Q: What formation enthalpy has been measured for CdTe (F-43m, sphalerite)?
A: -24.3 kcal/mol.

Q: What formation enthalpy has been measured for UGe2 (298 K)?
A: -20.9 kcal/mol.

Q: What formation enthalpy has been measured for CaCO3 (calcite, 298 K)?
A: -289.5 kcal/mol.

Q: What formation enthalpy has been measured for Hg2Na (298 K)?
A: -18.7 kcal/mol.

Q: What formation enthalpy has been measured for Li2B6O10 (polycrystal, 298 K)?
A: -1113.7 kcal/mol.

Q: What formation enthalpy has been measured for SnBr2?
A: -61.5 kcal/mol.

Q: What formation enthalpy has been measured for Ni(NO3)2(H2O)6 (298 K)?
A: -528.6 kcal/mol.

Q: What formation enthalpy has been measured for Cr5Si3 (298 K)?
A: -50.5 kcal/mol.

Q: What formation enthalpy has been measured for Ca3N2 (pseudo-hexagonal, 298 K)?
A: -105 kcal/mol.

Q: What formation enthalpy has been measured for HfB2 (298 K)?
A: -80 kcal/mol.

Q: What formation enthalpy has been measured for InSb (298 K)?
A: -7.44 kcal/mol.

Task: give the experimental result for ZrO2 (monoclinic, 298 K).
Answer: formation enthalpy -261.5 kcal/mol

Q: What formation enthalpy has been measured for LiBr(H2O)3?
A: -302 kcal/mol.

Q: What formation enthalpy has been measured for WO3 (298 K)?
A: -195.7 kcal/mol.

Task: give the experimental result for NaCl (from solid metal and gaseous halogen).
Answer: formation enthalpy -98.43 kcal/mol

Q: What formation enthalpy has been measured for PbCl2 (298 K)?
A: -85.85 kcal/mol.

Task: give the experimental result for Ca3SiO5 (298 K).
Answer: formation enthalpy -688.4 kcal/mol

Q: What formation enthalpy has been measured for UO3 (ε, 298 K)?
A: -291 kcal/mol.

Q: What formation enthalpy has been measured for FeSi (293 K)?
A: -18.8 kcal/mol.

Q: What formation enthalpy has been measured for As2O5(H2O)4?
A: -501.6 kcal/mol.

Task: give the experimental result for CoO (298 K).
Answer: formation enthalpy -58 kcal/mol

Task: give the experimental result for MnCl2 (R-3m, CdCl2 type, 298 K).
Answer: formation enthalpy -115.2 kcal/mol

Q: What formation enthalpy has been measured for NiTe2 (P-3m1, 298 K)?
A: -21 kcal/mol.

Task: give the experimental result for SiO2 (298 K).
Answer: formation enthalpy -217.5 kcal/mol

Q: What formation enthalpy has been measured for Mg3Sb2?
A: -68.1 kcal/mol.

Task: give the experimental result for Al2O3 (291 K).
Answer: formation enthalpy -380 kcal/mol

Task: give the experimental result for Ni3C (298 K).
Answer: formation enthalpy 11 kcal/mol

Q: What formation enthalpy has been measured for Cd(NO3)2(H2O)4 (298 K)?
A: -394.02 kcal/mol.

Q: What formation enthalpy has been measured for SbF3 (298 K)?
A: -217.2 kcal/mol.

Task: give the experimental result for NaTe (298 K).
Answer: formation enthalpy -41.4 kcal/mol

Q: What formation enthalpy has been measured for AuBr?
A: -3.3 kcal/mol.

Q: What formation enthalpy has been measured for CsI (Pm-3m, CsCl structure, 298 K)?
A: -83.9 kcal/mol.